Reported measurements

formula, source, breakdown field [MV/cm]
KI (298 K), experimental, 0.57